| compound | bond length [Å], experimental |
|---|---|
| CaSe (Fm-3m, rock-salt, for Ca-Se) | 2.95 |
| Ga9Tl3O2S13 (P-6, for Ga-O) | 1.894 |
| KCs2MnF6 (I4/mmm, powder, two long bonds of Jahn-Teller distorted octahedron, for Mn-F) | 2.07 |
| CaSO4 (Cmcm, anhydrite, for S-O) | 1.474 |
| Zn0.98Ga0.07Cr1.92Se4 (Fd-3m, spinel, octahedral site, mixed Cr/Ga, for Cr-Se) | 2.5301 |
| Be (P63/mmc, hcp, for Be-Be, 298 K) | 2.226 |
| FeP2 (Pnnm, marcasite/loellingite type, two of the six cation-anion bonds, for Fe-P, 298 K) | 2.248 |
| Ba2PbO4 (tetragonal, shorter of two Ba-O distances, for Ba-O) | 2.66 |
| PtCoO2 (R-3m, delafossite, for Pt-Pt, in the basal plane) | 2.83 |
| Fe3(PO4)2(H2O)4 (ludlamite, water H2O(5), second H, for O-H, 4.2 K) | 0.97 |
| Ca (fcc, for Ca-Ca) | 3.93 |
| Cu10Sb3 (δ′ (hP26), shortest Cu-Sb distance, for Cu-Sb) | 2.65 |
| VF5 (average to terminal F, for V-F) | 1.69 |
| LiY(PO3)4 (C2/c, shortest P-O, non-bridging oxygen, for P-O, 298 K) | 1.4832 |
| ZnCO3 (R-3c, smithsonite, for C-O) | 1.2859 |
| IF4SbF6 (tetragonal, equatorial F in IF4 cation, for I-F) | 1.79 |
| Ca4Al6O13 (I-43m, sodalite type, for Al-O) | 1.75 |
| I2O5 (I2-O5, bridging, for I-O) | 1.95 |
| Y (for Y-Y) | 3.58 |
| Ru7B3 (P63mc, mean distance, for Ru-Ru) | 2.76 |
| InS (oP8, for In-S) | 2.56 |
| Xe2SO3F3AsF6 (P21/c, bridging oxygens O(1,2), for S-O) | 1.47 |
| MnS (F-43m, sphalerite (B3), for Mn-S) | 2.425 |
| Ca3Si2O10H6 (afwillite, Si(2)-O(3), for Si-O) | 1.61 |
| SrTiO3 (for Sr-O) | 2.76 |
| Ar (FCC, for Ar-Ar) | 3.77 |
| K3N(SO3)3(H2O)2 (Pnma, shorter S-O bonds, for S-O) | 1.42 |
| NH4HSO4 (P21/c, I, monoclinic, S(1)-O(3), for S-O) | 1.441 |
| SiO2 (high quartz (hexagonal, called α in source), high-temperature form, for Si-O) | 1.62 |
| K2MnF3SO4 (Pbcn, for Mn-O) | 2.01 |
| CsHSO4 (P21/m, second S-O, O not bonded to H, for S-O) | 1.444 |
| SiO2 (silicalite (orthorhombic), average over sites, for Si-O) | 1.59 |